As measured, MgO (derived from single-crystal compliances, along [110], 298 K) is found to have a shear modulus of 122 GPa.

As measured, Ni (polycrystal, cold-drawn) is found to have a shear modulus of 79 GPa.

Dy was studied experimentally, and its shear modulus equals 26 GPa.

As measured, Ta is found to have a shear modulus of 69 GPa.

InP (single-crystal shear modulus equal to (C11-C12)/2, not polycrystal average, 300 K) was studied experimentally, and its shear modulus equals 22 GPa.

SnO2 (polycrystal, 293 K) was studied experimentally, and its shear modulus equals 98 GPa.

Fe (polycrystal, polycrystalline average, 298 K) was studied experimentally, and its shear modulus equals 82 GPa.

Gd3Ga5O12 (garnet, Hill average of single-crystal constants, adiabatic, 298 K) was studied experimentally, and its shear modulus equals 88 GPa.

As measured, Al2O3 (ceramic, typical value, density 3.75 g/cm3, not fully dense) is found to have a shear modulus of 125 GPa.

As measured, MnF2 (P42/mnm, rutile, Hill average from single-crystal elastic constants, 298 K) is found to have a shear modulus of 31 GPa.

Ge33As12Se55 (amorphous) was studied experimentally, and its shear modulus equals 9 GPa.

As measured, Sn (β) is found to have a shear modulus of 18 GPa.